Task: give the experimental result for FeSbO4 (relative to BaSnO3 source, for Sb, 4.2 K).
Answer: isomer shift -0.06 mm/s